Measured properties

| formula | bulk modulus [GPa], experimental |
|---|---|
| (Mg0.2Fe0.8)2SiO4 (Fd-3m, ringwoodite, isothermal, pressure derivative fixed at 4.8, 298 K) | 205 |
| Li (83 K) | 13.63 |
| MgAl2O4 (spinel, from measured single-crystal elastic constants) | 196 |
| S (orthorhombic, Reuss value from single-crystal elastic constants, 293 K) | 17.6 |